When CaCl2 (orthorhombic, deformed rutile, for Ca-Cl) is measured, the bond length is 2.73 Å.
Researchers measured Mo42Ge58 (amorphous, for Ge-Ge, 298 K) and found that its bond length is 2.71 Å.
Researchers measured V6O11 (Magnéli, metallic phase, V1-V2 sites, metallic phase, for V-V, 298 K) and found that its bond length is 2.77 Å.
Researchers measured XeF4 (solid, for Xe-F) and found that its bond length is 1.93 Å.
Researchers measured SrPt(CN)4(H2O)3 (metal-metal distance along chain, for Pt-Pt) and found that its bond length is 3.09 Å.
Researchers measured La2CuO4 (planar oxygen, for Cu-O) and found that its bond length is 1.904 Å.
Researchers measured UO2(OH)2 (α, shortest bond, in uranyl group, for U-O) and found that its bond length is 1.71 Å.
Researchers measured Pu31Rh20 (I4/mcm, average over sites, for Pu-Rh) and found that its bond length is 2.97 Å.
When Pd (polycrystal, foil, for Pd-Pd) is measured, the bond length is 2.745 Å.
Researchers measured C (P63/mmc, graphite, listed as atomic diameter, for C-C) and found that its bond length is 1.42 Å.
When Na2Ru(NO2)4(NO)(OH)(H2O)2 (nitro ligand, longer of two, for N-O) is measured, the bond length is 1.213 Å.
Researchers measured MnSc2S4 (Fd-3m, spinel, for Mn-S) and found that its bond length is 2.43 Å.
Researchers measured ErRh4B4 (I41/acd, LuRu4B4 type, for B-B) and found that its bond length is 1.75 Å.
When KOsNBr4(H2O)2 (Cmc21, for Os-Br) is measured, the bond length is 2.486 Å.
Researchers measured K3B3O6 (R-3c, K-O(2), two bonds, for K-O) and found that its bond length is 2.775 Å.
Researchers measured Ir (cF4, for Ir-Ir, 298 K) and found that its bond length is 2.715 Å.
When Ca4(SiO3OH)2F2(H2O)2 (bultfonteinite, average over silicate tetrahedra, for Si-O) is measured, the bond length is 1.644 Å.
Researchers measured Mn11Si19 (tP120 chimney-ladder, shortest of several distances, for Mn-Si) and found that its bond length is 2.27 Å.
When YBa2Cu4O8 (Cmmm, Y-124, Ba-O2 bond, two equal, for Ba-O) is measured, the bond length is 2.962 Å.
When Nd (for Nd-Nd) is measured, the bond length is 3.628 Å.
Researchers measured KIrBr5NO(H2O) (Pnma, trans to NO, for Ir-Br) and found that its bond length is 2.419 Å.
When Sc (P63/mmc, α, hcp, for Sc-Sc, 298 K) is measured, the bond length is 3.252 Å.
When CaAl2Si2O8 (anorthite, mean of four bonds, tetrahedral Al site 0000, for Al-O) is measured, the bond length is 1.741 Å.
Researchers measured SrBe3O4 (average in BeO3 groups, for Be-O) and found that its bond length is 1.543 Å.
Researchers measured Ta (Im-3m, bcc, for Ta-Ta, 298 K) and found that its bond length is 2.856 Å.
When Ge0.64Si0.36 (amorphous, hydrogenated alloy (a-Ge-Si:H), for Ge-Si) is measured, the bond length is 2.38 Å.
Researchers measured CaBe2P2O8 (P21/c, hurlbutite, Ca-O1, for Ca-O) and found that its bond length is 2.52 Å.
Researchers measured CaMgSi2O6 (C2/c, diopside, average, for Mg-O) and found that its bond length is 2.08 Å.
When As2Se3 (three short bonds, for As-Se) is measured, the bond length is 2.427 Å.
When CoP3 (Im-3, skutterudite, shorter edge of rectangular anion ring, for P-P, 298 K) is measured, the bond length is 2.24 Å.
When ZnSe (tetrahedral structure, zinc blende or wurtzite, for Zn-Se) is measured, the bond length is 2.447 Å.
Researchers measured Er (for Er-Er) and found that its bond length is 3.459 Å.